CaCO3 by measurement -> Knoop hardness 135 kgf/mm²
B4C by measurement -> Knoop hardness 2800 kgf/mm²
MnS ((111) face, α, along = long axis of indent, along [112], 293 K) by measurement -> Knoop hardness 140 kgf/mm²
Si by measurement -> Knoop hardness 950 kgf/mm²
SiC ((001) face, α, 100 g load, average over azimuths) by measurement -> Knoop hardness 2545 kgf/mm²
MgO by measurement -> Knoop hardness 692 kgf/mm²
SiC (ceramic, hot-pressed, 0.5 kg load) by measurement -> Knoop hardness 2020 kgf/mm²
Co (100 g load, mechanically polished) by measurement -> Knoop hardness 279 kgf/mm²